When SrZrO3 (perovskite, 773 K) is measured, the thermal conductivity is 2.1 W/(m K).
When Cd (polycrystal, 473 K) is measured, the thermal conductivity is 91 W/(m K).
Researchers measured (Sm0.25La0.75)2Zr2O7 (ceramic, pyrochlore, average over temperature) and found that its thermal conductivity is 1.6 W/(m K).
When C (graphite, pyrolytic graphite, along c, 1000 K) is measured, the thermal conductivity is 1.6 W/(m K).
Researchers measured U (orthorhombic, 298 K) and found that its thermal conductivity is 27 W/(m K).
When Ir (1000 K) is measured, the thermal conductivity is 126 W/(m K).
Researchers measured TiC (ceramic, hot-pressed or sintered, 298 K) and found that its thermal conductivity is 17 W/(m K).
Researchers measured Pt (annealed, 298 K) and found that its thermal conductivity is 69 W/(m K).
Researchers measured NbC (373 K) and found that its thermal conductivity is 16 W/(m K).
Researchers measured Ag (pure, 293 K) and found that its thermal conductivity is 407 W/(m K).
When Al2O3 (1273 K) is measured, the thermal conductivity is 5.9 W/(m K).
When ThO2 (ceramic, sintered, 3-7% porosity, 1273 K) is measured, the thermal conductivity is 2.9 W/(m K).
Researchers measured NaF (cubic, 250 K) and found that its thermal conductivity is 22 W/(m K).
Researchers measured Pt (approximate, 293 K) and found that its thermal conductivity is 70 W/(m K).
Researchers measured Al2O3 (ceramic, 99.5% purity, 3.9 g/cm3, grain size 6 um) and found that its thermal conductivity is 30 W/(m K).
Researchers measured Ni (473 K) and found that its thermal conductivity is 73 W/(m K).